{"formula": "Ag (sublimation enthalpy to monatomic gas at 298 K, 298 K)", "source": "measured", "cohesive energy [kJ/mol]": 284.6}
{"formula": "Sr (standard enthalpy of sublimation)", "source": "measured", "cohesive energy [kJ/mol]": 163}
{"formula": "Li (standard enthalpy of atomization, not 0 K, 298 K)", "source": "measured", "cohesive energy [kJ/mol]": 161.5}
{"formula": "TiO2 (enthalpy of atomisation at 298.15 K, 298.15 K)", "source": "measured", "cohesive energy [kJ/mol]": 1913}